Measurements on Na (from heat capacity near half the Debye temperature, calorimetric) yield a Debye temperature of 150 K.
By experiment, one obtains for Sn a Debye temperature of 190 K.
Measurements on MgAl2O4 (Fd-3m, spinel, from room-temperature elastic data, elastic, 298 K) yield a Debye temperature of 879 K.
By experiment, one obtains for VO2.00 (powder, from heat capacity at 150 K, semiconducting phase, calorimetric, 150 K) a Debye temperature of 700 K.